{"formula": "Ag5SbSe3.56S0.44 (P212121, at 640 nm, selenostephanite, R2 of anisotropic section)", "source": "experimental", "reflectance [%]": 33}
{"formula": "Pb9As13S28 (P21, at 580 nm, liveingite, R1, minimum for polarised light)", "source": "experimental", "reflectance [%]": 34}
{"formula": "CuAs2 (P21/c, at 580 nm, paxite, R1, polished section)", "source": "experimental", "reflectance [%]": 44}
{"formula": "NiS (at 470 nm, millerite, in the basal plane)", "source": "experimental", "reflectance [%]": 46}
{"formula": "Co3S4 (linnaeite, visible light)", "source": "experimental", "reflectance [%]": 46}
{"formula": "HgSe (tiemannite, mean, green light, in air, natural mineral)", "source": "experimental", "reflectance [%]": 30}
{"formula": "Bi2S3 (at 540 nm, bismuthinite, minimum)", "source": "experimental", "reflectance [%]": 38}
{"formula": "Cu (film, at 650 nm, freshly evaporated)", "source": "experimental", "reflectance [%]": 97}
{"formula": "Cu (film, at 1500 nm, fresh vacuum-deposited surface)", "source": "experimental", "reflectance [%]": 98}
{"formula": "Ni (at 589.3 nm)", "source": "experimental", "reflectance [%]": 62}
{"formula": "FeS2 (at 700 nm, marcasite, minimum)", "source": "experimental", "reflectance [%]": 46}
{"formula": "TiO2 (P42/mnm, at 546 nm, rutile, extraordinary e' vibration, may be off the c axis)", "source": "experimental", "reflectance [%]": 23}